Values from experiment

compound	unit cell (measured)
BaBr2 (orthorhombic)	a = 9.858 Å, b = 8.264 Å, c = 4.958 Å
Er2Si2O7 (powder, type C (monoclinic))	a = 6.841 Å, c = 4.694 Å
ThNi2Ge2 (I4/mmm, ThCr2Si2 type)	a = 4.161 Å, c = 9.677 Å
Nb3Sn (Pm-3n, A15, annealed 20-100 h at 1273 K)	a = 5.29 Å
Pr2Zr2O7 (Fd-3m, powder, pyrochlore)	a = 10.658 Å
V3Sb (Pm-3n, A15)	a = 4.945 Å
ZnMn3O7(H2O)3 (chalcophanite)	a = 7.53 Å, b = 7.53 Å, c = 8.2 Å
InGdS3 (α)	b = 20.26 Å, c = 3.87 Å
CuCrO2 (powder, mcconnellite, microwave fired)	a = 2.967 Å, c = 17.021 Å
Fe0.270Ni0.730 (289 K)	a = 3.549 Å
Sr10(PO4)6Cl2 (apatite)	a = 9.874 Å
Sm2Fe23B3 (metastable cubic phase)	a = 14.06 Å
Ag3Ga (γ)	a = 7.8 Å, c = 2.88 Å
Am(OH)3 (hexagonal)	a = 6.426 Å, c = 3.745 Å
Cu0.75Ca0.25TiO3 (powder, perovskite type)	a = 7.393 Å
Nb44Mn30Al12C14 (Fd-3m, eta (filled Ti2Ni type))	a = 11.65 Å
Nb44Cu30Al12C14 (Fd-3m, eta (filled Ti2Ni type))	a = 11.63 Å
FeF3 (R-3c, VF3 type)	a = 5.21 Å, c = 13.32 Å
TiB2 (film, phase in multiphase electroexplosion-alloyed layer on steel)	c = 3.223 Å
B2CN (hexagonal, synthesized with Fe catalyst)	a = 4.42 Å, c = 6.7 Å
ZnO (P63mc, film, 1.3e+20 carriers per cm³, wurtzite, Al-doped, on sapphire)	c = 5.235 Å
Mn2GeTe4 (orthorhombic)	b = 8.138 Å
MoO2 (monoclinic)	a = 5.607 Å, b = 4.859 Å, c = 5.537 Å
CeGeO4 (scheelite type)	c = 11.167 Å